Laboratory data

formula, source, density [g/cm³]
"Po (α, simple cubic)", measured, 9.3
(NH4)3Dy(SO3)3(H2O) (β), measured, 2.6
SiBr4 (202 K), measured, 3.292
"TlSb4.36As0.64S8 (P21/c, parapierrotite)", measured, 5.07
Sb (from specific gravity), measured, 6.69
"MnO(OH) (groutite, X-ray density)", measured, 4.171
"Cu2Cl(OH)3 (atacamite, specific gravity, rounded)", measured, 3.8
"Li0.25Sm0.75Mg0.25Ti0.75O3 (Pnma, perovskite, theoretical density from X-ray cell)", measured, 5.97
FeS (given as specific gravity), measured, 4.76
AgBr, measured, 6.32
CaMg4(AsO3)2F4 (nanlingite), measured, 3.93
"(Sm0.5La0.5)2(Zr0.9Ce0.1)2O7 (ceramic, pyrochlore, theoretical density from XRD cell)", measured, 6.36
K2Pb2O3, measured, 5.98
Ca3Si3O8(OH)2 (rosenhahnite), measured, 2.89
"Na2Fe(CN)5(NO)(H2O)2 (Pnnm, directly measured density)", measured, 1.72
"K2Sr(PO3)4 (I-4, tetragonal)", measured, 2.838
"CdS (F-43m, hawleyite, calculated from X-ray cell)", measured, 4.87
CeS (cubic), measured, 5.93
PbO2 (plattnerite), measured, 9.7
Tl2O3, measured, 10.11
Fe3Al (D03), measured, 6.7
MnSO4(H2O)5 (288 K), measured, 2.103
"NdSI (R-3m, rhombohedral)", measured, 5.01
"W18O49 (P2/m, γ-tungsten oxide (WO2.72), monoclinic)", measured, 7.78
B (R-12 (rhombohedral)), measured, 2.46
Ru2Si3, measured, 7
"C (Fd-3m, diamond, theoretical (X-ray) density)", measured, 3.52
"MgSiO3 (enstatite, specific gravity, 298 K)", measured, 3.209
Se (monoclinic), measured, 4.48
"LiFePO4 (Pnma, olivine)", measured, 3.6
"ScB2 (P6/mmm, AlB2 type, calculated from lattice constants)", measured, 3.67
"CaSO4(H2O)2 (gypsum, approximate, 298 K)", measured, 2.33